Laboratory data

Q: What electron mobility has been measured for Al0.31Ga0.69N (film, 3.6e+18 carriers per cm³, n-type, undoped, as grown by MOCVD, Hall, 298 K)?
A: 5.2 cm²/(V s).

Task: give the experimental result for In2O3 (film, 1.2e+21 carriers per cm³, Sn-doped, degenerate, spray-deposited).
Answer: electron mobility 28 cm²/(V s)

Task: give the experimental result for ZnO (earlier hydrothermal sample, approximate, Hall, 400 K).
Answer: electron mobility 100 cm²/(V s)

Q: What electron mobility has been measured for In0.53Ga0.47As (low-field)?
A: 12000 cm²/(V s).